[experimental] BaCe0.85Eu0.15O3 (ceramic, perovskite, bulk (grain interior) proton conduction in humid air, fit to sigma*T, oxygen-deficient O3-delta, for H): activation energy of ionic conduction = 0.6 eV